composition	density (experimental) [g/cm³]
NaMnPO4 (Pnma, natrophilite, olivine type, calculated from X-ray cell)	3.47
Ru2S2(NH3)10Cl4(H2O)2 (Pnma)	1.9
MgO (ceramic, theoretical density)	3.58
P4N4F8 (monoclinic, 293 K)	2.239
MgFe2O4 (Fd-3m, spinel)	4.4
NiSO4(H2O)6 (C2/c, nickel-hexahydrite, calculated from X-ray cell)	2.037
CaMgSi2O6 (diopside)	3.283
Au (specific gravity, 298 K)	19.3
Sr2Ga2GeOS6 (tetragonal, X-ray density)	3.631
Sn (approximate mean of several sources)	7.35
K2Ca4Si7O18(OH)F (P-1, tokkoite, calculated from X-ray cell)	2.77
Ho (288 to 298 K)	8.76
UO2 (Fm-3m)	10.8
La0.95Dy0.05Mn0.95Zn0.05O3 (Pnma, polycrystal, orthorhombic Pbnm)	6.84
Bi2MoO6 (γ, X-ray density)	8.25
CdO (Fm-3m, monteponite, calculated from X-ray cell)	8.238
Ag0.5Pb1.75SiSe4 (cubic, X-ray density from lattice parameter)	6.6274
CaF2 (4 K)	3.21
Na2Ca(SO4)2 (glauberite)	2.8
IrP2	9.325
BeAl2O4 (Pnma, chrysoberyl)	3.76
Mg0.85Fe0.15SiO3 (Pbca, orthopyroxene)	3.335
CrB (orthorhombic)	6.17
MgBr2 (trigonal)	3.72